When Co (Fm-3m, fcc) is measured, the saturation moment per atom is 1.74 μB. When RbMnFe(CN)6 (I-4m2, low-temperature tetragonal, 3 K) is measured, the saturation moment per atom is 0.24 μB. When Fe0.925Ir0.075 (0 K) is measured, the saturation moment per atom is 2.27 μB. When MnBi (low-temperature phase) is measured, the saturation moment per atom is 1.98 μB. When Gd0.25Co0.75 (amorphous, 0 K) is measured, the saturation moment per atom is 0.6 μB. When EuSe is measured, the saturation moment per atom is 3.38 μB. Researchers measured Mg1.65Fe0.7Ti0.65O4 (spinel, slowly cooled) and found that its saturation moment per atom is 0.057 μB. Researchers measured Tm (net moment of 4 up 3 down structure, low field, along c, 4.2 K) and found that its saturation moment per atom is 1 μB. Researchers measured MnCr2S4 (Fd-3m, spinel, at 10 kOe, 4.2 K) and found that its saturation moment per atom is 0.181 μB. Researchers measured Mg1.04Fe1.94V0.02O4 (Fd-3m, ceramic, spinel, slowly cooled at 10 C/h, 0 K) and found that its saturation moment per atom is 0.176 μB. When Mn2SnO4 (Fd-3m, inverse spinel, low temperature, canted spins) is measured, the saturation moment per atom is 0.0529 μB. Researchers measured Li0.5Fe0.8Cr1.7O4 (spinel) and found that its saturation moment per atom is 0.0314 μB. When Y3Fe4.75Ni0.25O11.75F0.25 (Ia-3d, garnet, 0 K) is measured, the saturation moment per atom is 0.275 μB. When NdFe10Cr2 (I4/mmm, ThMn12 type, 293 K) is measured, the saturation moment per atom is 1.25 μB. When Tb (extrapolated to 0 K, 0 K) is measured, the saturation moment per atom is 9.34 μB. Researchers measured Fe0.814V0.186 and found that its saturation moment per atom is 1.58 μB.